In the laboratory, CrO2 (P42/mnm, rutile, two axial bonds of octahedron, for Cr-O) shows a bond length of 1.88 Å.
In the laboratory, LiNdP4O12 (C2/c, shortest of four Nd-O distances, for Nd-O) shows a bond length of 2.38 Å.
In the laboratory, Li2Si (C2/m, for Si-Si) shows a bond length of 2.37 Å.
According to lab measurements, NH4POS(NH2)2 (P21, for P-O) has a bond length of 1.519 Å.
According to lab measurements, SmTaO4 (P2/c, monoclinic, shortest of three Ta-O distances, for Ta-O) has a bond length of 1.874 Å.
According to lab measurements, IrB1.35 (mC19, for Ir-B) has a bond length of 1.99 Å.
In the laboratory, Bi1.2Pb0.8Sr2Y0.6Ca0.4Cu2O8 (Pnna, 2212-type, modulation-free, shortest, to O1, for Cu-O) shows a bond length of 1.83 Å.
In the laboratory, LiZnN (F-43m, fluorite-derived, mean over 4 neighbours, for Li-N) shows a bond length of 2.11 Å.
In the laboratory, PdU2S4 (Fdd2, shorter of two distances, for Pd-S) shows a bond length of 2.38 Å.
In the laboratory, ZrB2 (P6/mmm, C32, for Zr-B) shows a bond length of 2.54 Å.
In the laboratory, Fe4Si2Zr (P42/mnm, for Zr-Fe) shows a bond length of 3.05 Å.
In the laboratory, MnSO4 (Cmcm, α, shorter of two Mn-O distances, for Mn-O) shows a bond length of 2.11 Å.
In the laboratory, AgCN (for Ag-N) shows a bond length of 2.06 Å.
In the laboratory, SnMo6S8 (rhombohedral, intracluster d2, shorter Mo-Mo bond in Mo6 octahedron, for Mo-Mo) shows a bond length of 2.681 Å.
In the laboratory, EuCo2P2 (I4/mmm, ThCr2Si2 type, for Eu-P) shows a bond length of 3.13 Å.
In the laboratory, Bi3Mn4O12(NO3) (P3, powder, Mn(3)-O(4), for Mn-O) shows a bond length of 1.86 Å.